{"formula": "InSb (F-43m, zinc blende, intrinsic or lightly doped, 300 K)", "source": "lab-measured", "electron mobility [cm²/(V s)]": 80000}
{"formula": "Ga0.47In0.53As (film, 2e+15 carriers per cm³, epilayer lattice matched to InP, 77 K)", "source": "lab-measured", "electron mobility [cm²/(V s)]": 100000}
{"formula": "PbTe (bulk value, n-type, 300 K)", "source": "lab-measured", "electron mobility [cm²/(V s)]": 1400}
{"formula": "AlAs (cubic, 300 K)", "source": "lab-measured", "electron mobility [cm²/(V s)]": 180}